Reported measurements

- Ba2Ti2Fe2As4O: superconducting temperature (lab-measured) 21 K
- MoN (Fm-3m, film, B1, rf-sputtered film, onset 12.2 K): superconducting temperature (lab-measured) 11.5 K
- CTa2 (P63/mmc, hexagonal): superconducting temperature (lab-measured) 3.3 K
- RhBi (half of normal resistance lost): superconducting temperature (lab-measured) 2.1 K
- Mo (amorphous, approximate): superconducting temperature (lab-measured) 8 K
- YBa2Cu3O6.9: superconducting temperature (lab-measured) 95 K
- In (average of SRM 767 devices, T76 scale): superconducting temperature (lab-measured) 3.4149 K
- YBa2Cu4O8 (Cmmm, maximum value): superconducting temperature (lab-measured) 80 K
- K3C60 (fcc, diamagnetic onset): superconducting temperature (lab-measured) 19.8 K
- HoBa2Cu3O7 (orthorhombic): superconducting temperature (lab-measured) 92 K
- Tl2Ba2CaCu2O8 (Tl-2212, sample with 2.10 Tl atoms per formula unit): superconducting temperature (lab-measured) 104 K
- Tm2Fe3Si5: superconducting temperature (lab-measured) 1.7 K
- Ir2Th (Fd-3m, C15): superconducting temperature (lab-measured) 6.5 K
- ErRh4B4 (upper end of transition width, zero pressure): superconducting temperature (lab-measured) 8.554 K
- BaPb0.73Bi0.27O3: superconducting temperature (lab-measured) 13 K
- Ta0.67Nb0.67V0.67Hf0.33Zr0.33Ti0.33 (Im-3m, bcc): superconducting temperature (lab-measured) 4.3 K
- Ta0.58Ir0.42: superconducting temperature (lab-measured) 6.6 K
- La1.85Sr0.15CuO4 (film, epitaxial film on SrTiO3, nominal composition): superconducting temperature (lab-measured) 29 K
- LaC2: superconducting temperature (lab-measured) 1.44 K
- YBa2Cu3O7 (slightly oxygen deficient, O7-δ): superconducting temperature (lab-measured) 92 K
- La1.6Sr0.2Pr0.2CuO4 (tetragonal, resistive midpoint): superconducting temperature (lab-measured) 33 K
- Nb: superconducting temperature (lab-measured) 9.1 K
- Sn1.2Mo6S8 (Chevrel phase): superconducting temperature (lab-measured) 13 K
- Y0.7Ho0.3Ba2Cu3O7 (ceramic, approximate onset, oxygen content 7-delta not determined): superconducting temperature (lab-measured) 90 K
- Nb3Al (Pm-3n, polycrystal, A15, wire, rapid heating and quenching, annealed at 800 C, contains stacking faults): superconducting temperature (lab-measured) 17.8 K
- Nd1.86Ce0.14CuO4 (approximate value, oxygen-reduced crystal): superconducting temperature (lab-measured) 25 K
- TlBa2Ca3Cu4O11 (Tl1234, nominal composition): superconducting temperature (lab-measured) 122 K
- (Yb0.6Sm0.4)3Ba5Cu8O18 (Pmm2, maximum Tc): superconducting temperature (lab-measured) 88 K
- Ru2Sc (P63/mmc, C14): superconducting temperature (lab-measured) 1.67 K
- W: superconducting temperature (lab-measured) 0.0156 K
- Ba(Fe0.92Co0.08)2As2 (annealed at 800 C for two weeks): superconducting temperature (lab-measured) 25 K
- Tl2Ba2Ca2Cu3O10 (Tl-2223, nominal formula, Tl:Ba:Ca:Cu = 0.216:0.27:0.324:0.405): superconducting temperature (lab-measured) 118 K